Laboratory data

Researchers measured YAl3(BO3)4 (at 1064 nm) and found that its birefringence is 0.068.
When Na2Ca2Al6Si9O30(H2O)8 (at 589 nm, mesolite) is measured, the birefringence is 0.001.
When CoCO3 (at 590 nm, spontaneous magnetic birefringence in basal plane, light propagating along c, 4.2 K) is measured, the birefringence is 0.00025.
Researchers measured CaAl2Si2O7(OH)2(H2O) (lawsonite, average value for the natural mineral) and found that its birefringence is 0.02.
Researchers measured PbCrO4 (chrome yellow pigment) and found that its birefringence is 0.37.
Researchers measured AlO(OH) (Cmcm, at 589 nm, boehmite) and found that its birefringence is 0.015.
Researchers measured BaTeMo2O9 (at 499654 nm, β, monoclinic, n_y - n_x (dielectric axes), at 0.6 THz) and found that its birefringence is 1.93.
When Pb5(PO4)3Cl (at 589 nm, pyromorphite) is measured, the birefringence is 0.011.
Researchers measured YAlO3 (at 589 nm) and found that its birefringence is 0.017.
When Ca2(Mg4.6Al1.4)(Si2.5Al5.5)O20(OH)4 (xanthophyllite, n_gamma minus n_alpha) is measured, the birefringence is 0.012.
When Al2O3 (R-3c, at 589 nm, corundum, sapphire) is measured, the birefringence is 0.008.
Researchers measured ZrSiO4 (I41/amd, zircon, visible) and found that its birefringence is 0.055.
When ZrO2 is measured, the birefringence is 0.07.
When BeO is measured, the birefringence is 0.014.
Researchers measured KAlSi3O8 (at 589 nm, amazonite (triclinic feldspar)) and found that its birefringence is 0.008.
Researchers measured Ca5(PO4)3F (fluorapatite) and found that its birefringence is 0.004.
When SiO2 (high quartz (α-quartz in the source's naming), high-temperature phase, stable above 575 C) is measured, the birefringence is 0.0076.
When CaSO4 (Cmcm, at 589 nm, anhydrite) is measured, the birefringence is 0.04.
When (NH4)2Zn(SO4)2(H2O)6 (at 589 nm, monoclinic Tutton's salt) is measured, the birefringence is 0.0106.
Researchers measured Be4Si2O7(OH)2 (bertrandite) and found that its birefringence is 0.027.
Researchers measured NaAlSi2O6 (at 589 nm, jadeite) and found that its birefringence is 0.009.
When PbO (massicot) is measured, the birefringence is 0.2.
Researchers measured Na6Ca2(AlSiO4)6(CO3)2(H2O)3 (at 589 nm, cancrinite) and found that its birefringence is 0.02.
When ZnGeP2 (at 10600 nm) is measured, the birefringence is 0.04.